{"formula": "Na2CO3(H2O)10 (natron)", "source": "measured", "density [g/cm³]": 1.4}
{"formula": "NaIO3", "source": "measured", "density [g/cm³]": 4.28}
{"formula": "KAl3Si3O10(OH)2 (powder, muscovite)", "source": "measured", "density [g/cm³]": 2.89}
{"formula": "K2CrO4 (tarapacaite)", "source": "measured", "density [g/cm³]": 2.74}
{"formula": "NaAlSi2O6(H2O) (analcite, natural sample)", "source": "measured", "density [g/cm³]": 2.252}
{"formula": "Al0.5CoCrCuFeNi (fcc)", "source": "measured", "density [g/cm³]": 7.9}
{"formula": "BaMn2Fe(Si2O8)(OH) (ericssonite)", "source": "measured", "density [g/cm³]": 4.21}
{"formula": "BP (F-43m, zincblende)", "source": "measured", "density [g/cm³]": 2.9693}